Experimental results

Al2Si4O10(OH)2 (pyrophyllite, natural mineral, typical average) | measured | density 2.84 g/cm³
Zn5(CO3)2(OH)6 (C2/m, hydrozincite, calculated from X-ray cell) | measured | density 3.97 g/cm³
PbSe (clausthalite) | measured | density 8.2 g/cm³
Au0.744Cu0.256 (polycrystal, hard drawn, from 90 wt% Au) | measured | density 17.2 g/cm³
La0.6Sr0.4MnO3 (R-3c, powder, rhombohedral perovskite) | measured | density 6.3 g/cm³
Mg2Al4Si5O18 (cordierite, theoretical density) | measured | density 2.51 g/cm³
CaAl3(PO4)2(OH)5(H2O) (crandallite, USA sample, specific gravity) | measured | density 2.92 g/cm³
NbNiP2 (Pnma, orthorhombic, directly measured density) | measured | density 6.25 g/cm³